Measured properties

| composition | longitudinal speed of sound [m/s], experimental |
|---|---|
| BAs (F-43m, zincblende, along [100]) | 7390 |